As measured, KAlSi2O6 (leucite, typical of natural crystals) is found to have a density of 2.485 g/cm³. As measured, As2S3 (auripigment (orpiment)) is found to have a density of 3.49 g/cm³. BaAl2Si2O8 (celsian, given as specific gravity) was studied experimentally, and its density equals 3.37 g/cm³. Y2(SO4)3 was studied experimentally, and its density equals 2.61 g/cm³. As measured, AgCl (chlorargyrite) is found to have a density of 5.556 g/cm³. CaCrO4 (293 K) was studied experimentally, and its density equals 3.22 g/cm³. La (α (hexagonal)) was studied experimentally, and its density equals 6.1453 g/cm³. Na (195 K) was studied experimentally, and its density equals 0.991 g/cm³. As measured, As (trigonal) is found to have a density of 5.72 g/cm³. As measured, Fe3(SO4)4(H2O)14 (P-1, roemerite, X-ray density) is found to have a density of 2.173 g/cm³. Pb3O4 (P42/mbc, minium) was studied experimentally, and its density equals 9.05 g/cm³. As measured, BiAsO4 (rooseveltite, monazite type) is found to have a density of 6.68 g/cm³. SbNbO4 (Pna21, stibiocolumbite, calculated from X-ray cell) was studied experimentally, and its density equals 5.728 g/cm³. As measured, Pb13As18S40 (P21/c, rathite, natural mineral, measured specific gravity) is found to have a density of 5.37 g/cm³. As measured, PbCl(OH) (C2/m, paralaurionite) is found to have a density of 6.28 g/cm³. PbCuAsS3 (seligmannite) was studied experimentally, and its density equals 5.44 g/cm³. CaMg(CO3)2 (dolomite, printed as specific gravity) was studied experimentally, and its density equals 2.85 g/cm³. Ga (orthorhombic, A11) was studied experimentally, and its density equals 5.907 g/cm³. As measured, NPCl2 (Pna21, poly(phosphonitrile chloride), orthorhombic, crystal density) is found to have a density of 2.22 g/cm³. TaB was studied experimentally, and its density equals 14.28 g/cm³. As measured, Fe (Im-3m, α (bcc), 293 K) is found to have a density of 7.88 g/cm³. As measured, CdSe (hexagonal, 293 K) is found to have a density of 5.68 g/cm³. Al23O27N5 (Alon) was studied experimentally, and its density equals 3.67 g/cm³. As measured, Cu2ZnSnS4 (I-4, kesterite, 300 K) is found to have a density of 4.564 g/cm³. CuAl2Pb(SO4)2(OH)6 (osarizawaite, experimental) was studied experimentally, and its density equals 4.037 g/cm³. Sn (499 K) was studied experimentally, and its density equals 7.184 g/cm³. As measured, Mg(OH)2 (brucite, X-ray density) is found to have a density of 2.368 g/cm³. As measured, RuAsTe (P21/c, arsenopyrite type, 298 K) is found to have a density of 8.58 g/cm³. Be (commercial grade S-200F) was studied experimentally, and its density equals 1.85 g/cm³. As measured, Be2SiO4 (phenacite, specific gravity of mineral) is found to have a density of 2.98 g/cm³. As measured, Zn3(PO4)2 (C2/c, monoclinic) is found to have a density of 3.83 g/cm³. As measured, LiNbO3 (3m) is found to have a density of 4.64 g/cm³.